{"formula": "Gd2Si2O7 (powder, type B (triclinic), 293 K)", "source": "experimental", "density [g/cm³]": 5.82}
{"formula": "CeO2 (cubic, given as relative density, 296 K)", "source": "experimental", "density [g/cm³]": 7.13}
{"formula": "CoAsS (cobaltite, given as specific gravity)", "source": "experimental", "density [g/cm³]": 6.3}
{"formula": "TaBr5 (Pbam, orthorhombic)", "source": "experimental", "density [g/cm³]": 4.99}
{"formula": "NH4Cr(SO4)2(H2O)12 (cubic, 298 K)", "source": "experimental", "density [g/cm³]": 1.72}
{"formula": "SiO2 (amorphous, film, grown in 1 atm steam at 900 C)", "source": "experimental", "density [g/cm³]": 2.21}
{"formula": "Be3Al2Si6O18 (P6/mcc, beryl, aquamarine variety, specific gravity)", "source": "experimental", "density [g/cm³]": 2.69}
{"formula": "Ag3AsS3 (R3c, proustite, X-ray density)", "source": "experimental", "density [g/cm³]": 5.594}
{"formula": "ReF6 (solid, below melting point)", "source": "experimental", "density [g/cm³]": 4.06}
{"formula": "PbBi2S4 (Pnma, galenobismutite)", "source": "experimental", "density [g/cm³]": 7.04}
{"formula": "PbSe (300 K)", "source": "experimental", "density [g/cm³]": 8.1}
{"formula": "TbN (cubic, 298 K)", "source": "experimental", "density [g/cm³]": 9.55}
{"formula": "TiO2 (P42/mnm, rutile)", "source": "experimental", "density [g/cm³]": 4.18}
{"formula": "KAlSi3O8 (orthoclase, moonstone variety)", "source": "experimental", "density [g/cm³]": 2.57}
{"formula": "Si (cubic, 300 K)", "source": "experimental", "density [g/cm³]": 2.328}
{"formula": "NaAlSiO4 (nepheline, specific gravity of mineral)", "source": "experimental", "density [g/cm³]": 2.6}
{"formula": "Mg2SiO4 (Pnma, forsterite (olivine type), X-ray density, 298 K)", "source": "experimental", "density [g/cm³]": 3.2136}
{"formula": "Ge3Bi2Te6 (hexagonal)", "source": "experimental", "density [g/cm³]": 7.15}
{"formula": "NO (solid, calculated from X-ray cell, 98 K)", "source": "experimental", "density [g/cm³]": 1.46}
{"formula": "CuHgSBr (orthorhombic, 298 K)", "source": "experimental", "density [g/cm³]": 6.57}
{"formula": "Eu2GeS4 (α, monoclinic, calculated from X-ray cell, 298 K)", "source": "experimental", "density [g/cm³]": 4.889}
{"formula": "CaMg(CO3)2 (dolomite)", "source": "experimental", "density [g/cm³]": 2.87}
{"formula": "CaSr0.5W0.5O3 (perovskite, from unit-cell volume)", "source": "experimental", "density [g/cm³]": 5.593}
{"formula": "BaSn1.58Pb1.42 (P63/mmc, BaSn2.6Bi0.4 type, X-ray density)", "source": "experimental", "density [g/cm³]": 8.04}